Values from experiment

compound & method & electronic permittivity \\
\hline
PbTiO3 (300 K) & experiment & 7 \\
GaSe & experiment & 6.55 \\
ZnO (along c, 298 K) & experiment & 3.72 \\
InP (below interband, above phonon frequencies) & experiment & 9.6 \\
InP (amorphous, film, annealed, optical data extrapolated to zero energy) & experiment & 11.3 \\
LiH & experiment & 3.6 \\
LiTaO3 (along c, 300 K) & experiment & 4.527 \\
InSb (cubic) & experiment & 15.3 \\
NiO (298 K) & experiment & 5.7 \\
ZnO (P63mc, wurtzite, directional average) & experiment & 4 \\
SiO2 (α, along c) & experiment & 2.383 \\
RbF (squared refractive index extrapolated from visible to infinite wavelength) & experiment & 1.93 \\
LiCl (Fm-3m, NaCl structure, 290 K) & experiment & 2.75 \\
NaF (at 589 nm, at sodium D line, not extrapolated to infinite wavelength) & experiment & 1.758 \\
SnTe (Fm-3m, 8e+20 carriers per cm³, NaCl type, p-type, Drude fit, 300 K) & experiment & 38.8 \\
SiC (infrared Lorentz oscillator parameter) & experiment & 6.7 \\